NH4BaGa(OH)6Mo6O18(H2O)4 (powder, orthorhombic, 298 K) | lab-measured | density 3.05 g/cm³
Ca3Al2O6 (cubic, 298 K) | lab-measured | density 3.04 g/cm³
Se (gray selenium) | lab-measured | density 4.8 g/cm³
Ca5(PO4)3(OH) (hydroxyapatite, X-ray density, synthetic) | lab-measured | density 3.1559 g/cm³
KCrO3F (tetragonal) | lab-measured | density 2.66 g/cm³
CaMgSi2O6 (C2/c, diopside) | lab-measured | density 3.3 g/cm³
PuC (theoretical (full) density) | lab-measured | density 13.6 g/cm³
La1.9Sr0.1CuO4 (I4/mmm) | lab-measured | density 7.02 g/cm³
KAlSi2O6 (leucite, tetragonal) | lab-measured | density 2.5 g/cm³
Nd2S3 (β) | lab-measured | density 5.2 g/cm³
SrCrO4 (monoclinic, 288 K) | lab-measured | density 3.9 g/cm³
UNi5 (face-centered cubic) | lab-measured | density 11.31 g/cm³